Measured properties

composition	melting point (lab-measured) [°C]
AlCl3 (sublimes at 180 C at 1 atm)	192
Zn(ClO4)2(H2O)6	105
Cd3As2 (tetragonal)	721
Ag0.4966Pd0.5034	1350
Cr (chemically pure)	1890
CaMgSiO4 (approximate)	1500
La3Ga5SiO14 (langasite type)	1470
WSe2	2150
Sn (white)	232
FeAs (extrapolated from solidification times)	1030
K3ZrF7	921
MoSi2	2020
AgBiTe2 (Fm-3m, NaCl type, high-temperature)	520
Ba5.37Na0.66Nb8.88Ti1.05O30 (grown from melt of x = 1.50)	1360
ZrBr4 (under 15 atm)	450
Al6Si2O13 (ceramic, mullite)	1810